Researchers measured Pt (fcc, room temperature or 0-100 C mean) and found that its heat capacity is 26.4 J/(mol K).
When Rb (Im-3m, A2, 298 K) is measured, the heat capacity is 30.88 J/(mol K).
When Co is measured, the heat capacity is 23.5 J/(mol K).
Researchers measured K2O2 (298 K) and found that its heat capacity is 95.38 J/(mol K).
When Sn (β (white), 293 K) is measured, the heat capacity is 26.2 J/(mol K).
Researchers measured Fe (α, 298 K) and found that its heat capacity is 24.8 J/(mol K).
Researchers measured C (diamond, 298 K) and found that its heat capacity is 6.282 J/(mol K).
When Mg (mean over the range, 293 to 373 K) is measured, the heat capacity is 25.34 J/(mol K).
Researchers measured Ca (fcc, 293 K) and found that its heat capacity is 25.9 J/(mol K).
Researchers measured CdAl2O4 (298 K) and found that its heat capacity is 129.97 J/(mol K).
When Se is measured, the heat capacity is 25.34 J/(mol K).
When TlCl (cubic, 273 K) is measured, the heat capacity is 52.2 J/(mol K).
Researchers measured Ca3Al2Si3O12 (grossular, 298 K) and found that its heat capacity is 330.1 J/(mol K).
Researchers measured UOCl2 (298.15 K) and found that its heat capacity is 95.1 J/(mol K).
Researchers measured U (mean over range, 273 to 373 K) and found that its heat capacity is 27.89 J/(mol K).
When Mg1.8Fe0.2SiO4 (olivine, 300 K) is measured, the heat capacity is 120 J/(mol K).
When GaAs (298 K) is measured, the heat capacity is 47.02 J/(mol K).
Researchers measured Cs (298.15 K) and found that its heat capacity is 32.21 J/(mol K).
When SbSI (300 K) is measured, the heat capacity is 81.3 J/(mol K).
When HfCl4 (298 K) is measured, the heat capacity is 120.5 J/(mol K).
Researchers measured AlCl3 (298 K) and found that its heat capacity is 91.84 J/(mol K).
Researchers measured Sb2Te3 (R-3m, trigonal, 298 K) and found that its heat capacity is 128.8 J/(mol K).
Researchers measured PbCO3 (Pnma, cerussite) and found that its heat capacity is 91 J/(mol K).
When CaCO3 (R-3c, calcite, 298 K) is measured, the heat capacity is 83.5 J/(mol K).
When Fe (α, 298 K) is measured, the heat capacity is 25.23 J/(mol K).
When SiO2 (coesite, 298 K) is measured, the heat capacity is 43.51 J/(mol K).
When Re (P63/mmc, hcp) is measured, the heat capacity is 24.2 J/(mol K).
Researchers measured Cr2AlC (ceramic, 298 K) and found that its heat capacity is 84 J/(mol K).
Researchers measured Zr (mean over 0-100 C, 273 to 373 K) and found that its heat capacity is 25.5 J/(mol K).
Researchers measured Sr2TiO4 (298 K) and found that its heat capacity is 144 J/(mol K).
Researchers measured As2O3 (Fd-3m, arsenolite, 298 K) and found that its heat capacity is 95.65 J/(mol K).
Researchers measured Be and found that its heat capacity is 16.4 J/(mol K).